Measured properties

Experiments find that HgI2 (298 K) has a standard entropy of 181 J/(mol K).

Experiment gives SrO (298 K) a standard entropy of 54 J/(mol K).

Experiment gives SnSe a standard entropy of 92 J/(mol K).

Experiment gives BeAl2O4 (chrysoberyl, 298.15 K) a standard entropy of 66 J/(mol K).